Measured properties

By experiment, one obtains for Cu2CoGeS4 (tetragonal, X-ray density) a density of 4.37 g/cm³.
Measurements on Ir (cubic, 300 K) yield a density of 22.52 g/cm³.
Measurements on Lu (P63/mmc, hcp, 298 K) yield a density of 9.74 g/cm³.
By experiment, one obtains for P2S5 a density of 2 g/cm³.
By experiment, one obtains for MgB2 a density of 2.62 g/cm³.
Measurements on ICl3 yield a density of 3.2 g/cm³.
Measurements on NiCO3 (rhombohedral) yield a density of 4.39 g/cm³.
Measurements on LiInSe2 (Pna21, orthorhombic) yield a density of 4.47 g/cm³.